Laboratory data

WC was studied experimentally, and its Young's modulus equals 704 GPa.